Values from experiment

Cu (Fm-3m, fcc, annealed) by measurement -> resistivity 1.68 μΩ cm
Cu (293 K) by measurement -> resistivity 1.71 μΩ cm